Reported measurements

compound	magnetic order (experimental)
FeF2	antiferromagnetic
USb2 (tetragonal)	antiferromagnetic
Mn3CuN (antiperovskite)	ferrimagnetic
PrNi	ferromagnetic
HoMn2Si2	antiferromagnetic
Nb12O29	antiferromagnetic
CaFe0.8Mg0.2Si2O6 (hedenbergite, natural Mg-substituted sample)	antiferromagnetic
UCo0.7Ru0.3Al (P-62m, ZrNiAl type)	ferromagnetic
Pr2Fe17 (collinear)	ferromagnetic
HoRh4B4 (tetragonal)	ferromagnetic
TlCoF3	antiferromagnetic
NdRu2Ge2 (below 10 K; antiferromagnetic from 10 to 17 K)	ferromagnetic
CuFe2O4 (Fd-3m, spinel, inverse spinel)	ferrimagnetic
HoMn2H4.3 (rhombohedral δ (C15-derived))	antiferromagnetic
CrNb4S8 (P63/mmc)	antiferromagnetic
CeCo(In0.9Cd0.1)5 (homogeneous)	antiferromagnetic
La0.33Sr0.67MnO3 (film, A-type, random alloy film strained to substrate)	antiferromagnetic
CeIrSi3	antiferromagnetic
MnBi (α (LTP))	ferromagnetic
YMnO3 (P63cm, hexagonal, weak ferromagnetic moment)	antiferromagnetic
Eu (Im-3m, bcc, helicoidal)	antiferromagnetic
FePt3 (ordered)	antiferromagnetic
EuMnO3 (perovskite, canted)	antiferromagnetic
Nd2Ru2O7 (Fd-3m, pyrochlore, glassy character)	antiferromagnetic
Fe2O3 (hematite, canted above the Morin transition)	antiferromagnetic
U(Co0.875Ni0.125)2Ge2 (I4/mmm, ThCr2Si2 type)	antiferromagnetic
La0.75Ca0.25MnO3 (film, unirradiated, metallic low-temperature state)	ferromagnetic
LiVSi2O6 (monoclinic pyroxene)	antiferromagnetic
Pb3Mn2MoO9 (perovskite)	antiferromagnetic
NdRu4P12 (Im-3, filled skutterudite)	ferromagnetic
Na2Ni2Cr(PO4)3 (C2/c, β, alluaudite type, canted, proposed from magnetization)	antiferromagnetic
Pt3Fe (ordered)	antiferromagnetic